- Mg (atomisation enthalpy at 298 K, 298 K): cohesive energy (lab-measured) 147.1 kJ/mol
- Cu (fcc, atomization enthalpy at 298 K, 298 K): cohesive energy (lab-measured) 339.3 kJ/mol
- Ca (sublimation enthalpy): cohesive energy (lab-measured) 179 kJ/mol
- V (Im-3m, bcc): cohesive energy (lab-measured) 510.79 kJ/mol
- Cu (enthalpy of atomisation at 298 K, 298 K): cohesive energy (lab-measured) 337.6 kJ/mol
- C (enthalpy of atomisation): cohesive energy (lab-measured) 714.8 kJ/mol
- Bi (heat of atomization at 25 C, 298 K): cohesive energy (lab-measured) 210 kJ/mol
- Pa (enthalpy of sublimation, 298 K): cohesive energy (lab-measured) 571 kJ/mol
- Ge (atomisation enthalpy at 298 K, 298 K): cohesive energy (lab-measured) 375 kJ/mol
- Cs (sublimation enthalpy at 298 K, 298 K): cohesive energy (lab-measured) 78.2 kJ/mol
- Cr (atomization enthalpy at 25 C, 298 K): cohesive energy (lab-measured) 396.6 kJ/mol
- Bi (enthalpy of formation of monatomic gas at 298 K, 298 K): cohesive energy (lab-measured) 209.2 kJ/mol
- P (P4 (white), atomisation enthalpy): cohesive energy (lab-measured) 314.64 kJ/mol
- Se (atomisation enthalpy): cohesive energy (lab-measured) 227 kJ/mol
- Al (Fm-3m, fcc, standard enthalpy of atomization, 298 K): cohesive energy (lab-measured) 330 kJ/mol
- K (enthalpy of atomization at 298 K, 298 K): cohesive energy (lab-measured) 89.24 kJ/mol
- Pb (atomisation enthalpy at 298 K, from standard state, 298 K): cohesive energy (lab-measured) 195.06 kJ/mol
- Cu (enthalpy of atomisation at 298 K, 298 K): cohesive energy (lab-measured) 337.4 kJ/mol
- Cs (enthalpy of sublimation): cohesive energy (lab-measured) 76.6 kJ/mol
- Eu (Im-3m, bcc): cohesive energy (lab-measured) 173.75 kJ/mol
- GaP: cohesive energy (lab-measured) 697 kJ/mol
- Mg (sublimation enthalpy): cohesive energy (lab-measured) 149 kJ/mol
- Pr: cohesive energy (lab-measured) 373 kJ/mol
- As (atomization enthalpy at 298 K, 298 K): cohesive energy (lab-measured) 301.8 kJ/mol
- Cu (enthalpy of vaporization from solid): cohesive energy (lab-measured) 343 kJ/mol
- Ga (atomization enthalpy at 298 K, 298 K): cohesive energy (lab-measured) 277 kJ/mol
- Na (energy of sublimation): cohesive energy (lab-measured) 109 kJ/mol
- Sb (rhombohedral, enthalpy of atomization at 298 K, 298 K): cohesive energy (lab-measured) 262.3 kJ/mol
- Tc (atomisation enthalpy at 298 K from standard-state element, 298 K): cohesive energy (lab-measured) 678 kJ/mol
- Ne (fcc): cohesive energy (lab-measured) 1.9 kJ/mol
- W (standard enthalpy of atomisation at 298 K, 298 K): cohesive energy (lab-measured) 850 kJ/mol
- Ca (atomization enthalpy at 25 C, 298 K): cohesive energy (lab-measured) 177.8 kJ/mol